Experimental results

composition, source, Schottky barrier for holes [eV]
"Si (amorphous, film, hydrogenated a-Si:H, slightly B-doped p-type, approximate value, diode quality factor 1.32, with Yb)", experimental, 0.97
"Si ((110) face, epitaxial, 7-fold type A {111} facets, with NiSi2)", experimental, 0.45
"Si ((001) face, p-type, laterally homogeneous contact, from I/V barrier versus ideality factor, with PtSi)", experimental, 0.25
"CuInSe2 (p-type, with Mo)", experimental, 0.8
GaAs (with Al), experimental, 0.5
"Si (p-type Si, infrared detector diode, with NiSi)", experimental, 0.4
"CuInSe2 (effective barrier height, with Au)", experimental, 0.6
"MoSe2 (extracted with tunnelling model assuming hole mass 0.64, with Ni)", experimental, 0.76